As measured, FeAl2O4 (at 589 nm, hercynite, cubic) is found to have a refractive index of 1.8.
Ge (nominal value for infrared window) was studied experimentally, and its refractive index equals 4.
As measured, CaF2 (at 800 nm) is found to have a refractive index of 1.43.
KCa2AlSi7O17(OH)2(H2O)6 (Pmn21, at 589 nm, hydrodelhayelite, greatest principal value) was studied experimentally, and its refractive index equals 1.518.
WO3 (amorphous, film, at 550 nm, sputtered without substrate bias, low packing density) was studied experimentally, and its refractive index equals 2.19.
K6Gd4(SO4)9(H2O)8 (C2/c, at 488 nm, monoclinic, greatest principal value, 298 K) was studied experimentally, and its refractive index equals 1.578.
AgF (Fm-3m, film, rock-salt, high-frequency value) was studied experimentally, and its refractive index equals 1.73.
Mg0.032Fe1.968SiO4 (Pnma, at 589 nm, olivine, middle principal value) was studied experimentally, and its refractive index equals 1.864.
As measured, Pt (at 431 nm) is found to have a refractive index of 1.47.
As measured, Nd2O3 (P-3m1, at 589.3 nm, A, in the basal plane) is found to have a refractive index of 2.11.
As measured, CuAl6(PO4)4(OH)8(H2O)4 (polycrystal, at 589 nm, turquoise, approximate mean index, cryptocrystalline massive material) is found to have a refractive index of 1.62.
Cu(UO2)2(PO4)2(H2O)8 (at 589 nm, metatorbernite, tetragonal, along c) was studied experimentally, and its refractive index equals 1.626.
Ni (film, at 1611 nm) was studied experimentally, and its refractive index equals 3.14.
As measured, Na2HAsO4(H2O)7 (at 671 nm, least principal value) is found to have a refractive index of 1.4587.
CsDy(SO4)2(H2O)4 (P21/c, at 435 nm, middle principal value) was studied experimentally, and its refractive index equals 1.55.
Fe4(AsO4)3(SO4)(OH)(H2O)15 (at 589 nm, zykaite, greatest principal value) was studied experimentally, and its refractive index equals 1.646.